Laboratory data

[experimental] Tb0.64Y0.36Sb: magnetic order = antiferromagnetic
[experimental] MnPd3 (I4/mmm, tetragonal): magnetic order = antiferromagnetic